Reported measurements

- (PbO)3(H2O): density (experimental) 7.41 g/cm³
- Hg (solid, mean of two measurements, 78 K): density (experimental) 14.48 g/cm³
- Mn3Al2(SiO4)3 (spessartite garnet, natural gem, specific gravity): density (experimental) 4.15 g/cm³
- YFeO3 (perovskite, from unit-cell volume): density (experimental) 5.667 g/cm³
- KAlSi3O8 (orthoclase or microcline not distinguished): density (experimental) 2.56 g/cm³
- BiB3O6 (C2, α): density (experimental) 5.033 g/cm³
- ZnFe2O4 (spinel): density (experimental) 5.4 g/cm³
- KMg(SO4)Cl(H2O)3 (kainite): density (experimental) 2.13 g/cm³
- HgS (cinnabar, calculated from X-ray cell): density (experimental) 8.05 g/cm³
- CoAl (given as specific gravity): density (experimental) 6.04 g/cm³
- Li2O2 (hexagonal): density (experimental) 2.297 g/cm³
- B2S5: density (experimental) 1.85 g/cm³
- Cs2Pd3S4 (C2/m): density (experimental) 5.07 g/cm³
- Ca10(PO4)6(OH)2 (theoretical density): density (experimental) 3.16 g/cm³
- Ca5(PO4)3F (P63/m, apatite): density (experimental) 3.189 g/cm³
- SiO2 (α-quartz, cultured quartz, 296 K): density (experimental) 2.6487 g/cm³